{"formula": "Y2FeBe2Si2O10 (gadolinite-(Y))", "source": "experimental", "density [g/cm³]": 4.2}
{"formula": "GaSb", "source": "experimental", "density [g/cm³]": 5.7}